compound, source, pressure derivative of the bulk modulus
"Mg2SiO4 (Imma, wadsleyite, adiabatic, anhydrous)", measured, 4.2
"CaSiO3 (Pm-3m, cubic perovskite, third-order Birch-Murnaghan fit to 134 GPa, 298 K)", measured, 4.3
"KBr (Fm-3m, NaCl structure)", measured, 5.47
"Fe (P63/mmc, hcp, high-pressure phase, third-order Birch-Murnaghan fit extrapolated to zero pressure, 298 K)", measured, 6.2
"LiBr (Fm-3m, NaCl structure, Murnaghan fit to 45 kbar)", measured, 3.5
Al, measured, 5.03
CuGeO3, measured, 6.5
"KF (NaCl structure, from pressure derivatives of single-crystal elastic constants)", measured, 5.27
"RbBr (Fm-3m, rock salt, adiabatic modulus, isothermal pressure derivative, 295 K)", measured, 5.45
"SrO (isothermal, 298 K)", measured, 5.23
"MgO(Al2O3)2.61 (Fd-3m, spinel, adiabatic modulus, isothermal pressure derivative, 298 K)", measured, 4.23
"CuLaO2 (R-3m, powder, delafossite, rhombohedral)", measured, 4.8
"Mo3Al2C (P4132, polycrystal, β-Mn type, Birch equation of state fit, 298 K)", measured, 2.3
"Mg2SiO4 (Fd-3m, ringwoodite, adiabatic modulus, at about the Debye temperature)", measured, 4.8
"RbI (Fm-3m, NaCl structure, adiabatic, dB_S/dP, 298 K)", measured, 5.44
"NaCl (Fm-3m, B1, Rydberg-Vinet fit, updated ruby pressure scale, 300 K)", measured, 5.29